Reported measurements

Q: What formation enthalpy has been measured for PrO2 (298.15 K)?
A: -949.3 kJ/mol.

Task: give the experimental result for KClO3 (monoclinic, 298 K).
Answer: formation enthalpy -389.1 kJ/mol

Q: What formation enthalpy has been measured for CuSeO3 (Pbca, orthorhombic, 298 K)?
A: -431.5 kJ/mol.

Task: give the experimental result for AlZr.
Answer: formation enthalpy -85 kJ/mol

Q: What formation enthalpy has been measured for TaSi2 (298 K)?
A: -119 kJ/mol.

Task: give the experimental result for NaF (Fm-3m, rocksalt, 298 K).
Answer: formation enthalpy -576.5 kJ/mol

Q: What formation enthalpy has been measured for V6O11 (298 K)?
A: -4096.8 kJ/mol.

Task: give the experimental result for Y2Ti2O7 (298 K).
Answer: formation enthalpy -3874 kJ/mol